Measured properties

As measured, (K0.48Na0.52)0.96Li0.04Nb0.85Ta0.15O3 (ceramic, perovskite) is found to have a piezoelectric coefficient d33 of 186 pC/N.
As measured, Pb0.95La0.05(Zr0.55Ti0.45)0.9875O3 is found to have a piezoelectric coefficient d33 of 578 pC/N.
As measured, Pb0.94Sr0.05La0.01(Zr0.52Ti0.48)O3 (ceramic, perovskite, poled, 97-98% dense) is found to have a piezoelectric coefficient d33 of 480 pC/N.
Pb(Zn0.3067Nb0.6133Ti0.08)O3 (rhombohedral perovskite, poled along measurement direction, along [001]) was studied experimentally, and its piezoelectric coefficient d33 equals 2200 pC/N.
K0.95Li0.05Ta0.61Nb0.39O3 was studied experimentally, and its piezoelectric coefficient d33 equals 431 pC/N.
KNbO3 (ceramic, conventionally sintered) was studied experimentally, and its piezoelectric coefficient d33 equals 66.4 pC/N.
Bi0.9Pr0.1FeO3 (ceramic, rhombohedral) was studied experimentally, and its piezoelectric coefficient d33 equals 42 pC/N.
ZnO (bulk, along c) was studied experimentally, and its piezoelectric coefficient d33 equals 9.93 pC/N.